Laboratory data

Ti (α, chemical diffusion, for Mo, 873 to 1073 K) | lab-measured | diffusion prefactor D0 3.5e-05 cm²/s
NaAlSi3O8 (for Na, 473 to 873 K) | lab-measured | diffusion prefactor D0 2.3e-06 cm²/s
Ni (for As, 1239 to 1634 K) | lab-measured | diffusion prefactor D0 1.39 cm²/s
Ti0.967Co0.033 (for Ti, 1073 to 1723 K) | lab-measured | diffusion prefactor D0 0.0032 cm²/s